Experimental results

When NH4H2PO4 (Y cut, along b, 293 K) is measured, the longitudinal speed of sound is 6250 m/s.

Researchers measured SiO2 (amorphous, fused quartz, 293 K) and found that its longitudinal speed of sound is 5970 m/s.

Researchers measured FeS2 (Pa-3, pyrite, average velocity for the mineral) and found that its longitudinal speed of sound is 8000 m/s.

When Au (approximate typical value, 298 K) is measured, the longitudinal speed of sound is 3200 m/s.

Researchers measured Ru (P63/mmc, hcp, 293 K) and found that its longitudinal speed of sound is 6530 m/s.

Researchers measured O2 (polycrystal, β, 24.5 K) and found that its longitudinal speed of sound is 1633 m/s.

When SiO2 (amorphous, fused silica) is measured, the longitudinal speed of sound is 5970 m/s.

When ZnO (P63mc, film, wurtzite, thickness mode, derived from literature data, along c) is measured, the longitudinal speed of sound is 6100 m/s.

Researchers measured Se (hexagonal (gray), 293 K) and found that its longitudinal speed of sound is 3350 m/s.

Researchers measured W (293 K) and found that its longitudinal speed of sound is 5320 m/s.

Researchers measured Cd3As2 (polycrystal) and found that its longitudinal speed of sound is 3450 m/s.

Researchers measured CaCO3 (R-3c, calcite, isotropic average, natural mineral) and found that its longitudinal speed of sound is 6660 m/s.

When Yb (Fm-3m, fcc) is measured, the longitudinal speed of sound is 1820 m/s.

When Hf (polycrystal) is measured, the longitudinal speed of sound is 3840 m/s.

When CdS (P63mc, wurtzite, thickness extensional, piezoelectrically stiffened, along c) is measured, the longitudinal speed of sound is 4500 m/s.

Researchers measured GaAs (along [100]) and found that its longitudinal speed of sound is 4735 m/s.

Researchers measured URu2Si2 (tetragonal, along c) and found that its longitudinal speed of sound is 5394 m/s.

Researchers measured Al2O3 (along c) and found that its longitudinal speed of sound is 11170 m/s.

When SiC (ceramic, density 3.1 g/cm3) is measured, the longitudinal speed of sound is 12200 m/s.

Researchers measured LiTaO3 (along normal to Y+47° cut) and found that its longitudinal speed of sound is 6300 m/s.

Researchers measured NH4H2PO4 (X-cut, along a, 293 K) and found that its longitudinal speed of sound is 6250 m/s.

When AlN (P63mc, film, wurtzite, thickness mode, derived from literature data, along c) is measured, the longitudinal speed of sound is 11000 m/s.

Researchers measured Li (Im-3m, bcc) and found that its longitudinal speed of sound is 6000 m/s.

Researchers measured SiC and found that its longitudinal speed of sound is 11400 m/s.